Reported measurements

Q: What reflectance has been measured for Ag1.1Hg0.9 (P63/mmc, at 589 nm, schachnerite)?
A: 72 %.

Q: What reflectance has been measured for GaAs (at 619.9 nm)?
A: 34.9 %.

Task: give the experimental result for Pb19Sb13S35Cl7 (at 620 nm, ardaite, R1, polarised, natural mineral).
Answer: reflectance 31.1 %

Task: give the experimental result for Ag2S (P21/c, at 400 nm, acanthite, in air, unpolarised, mean over natural polished samples).
Answer: reflectance 29.3 %

Task: give the experimental result for K3Fe10S14 (I4/mmm, at 580 nm, bartonite, R2 polarisation, natural mineral).
Answer: reflectance 23.2 %

Task: give the experimental result for Rh (film, at 650 nm, freshly evaporated mirror coating, normal incidence).
Answer: reflectance 81.1 %

Task: give the experimental result for As4S (at 400 nm, duranusite, R1, lower of two polarisations).
Answer: reflectance 39 %

Task: give the experimental result for FeS2 (Pa-3, at 540 nm, pyrite).
Answer: reflectance 53.8 %